(ZrO2)0.8(Y2O3)0.2 (cubic) | measured | elastic constant C12 117 GPa
RbBr (295 K) | measured | elastic constant C12 5 GPa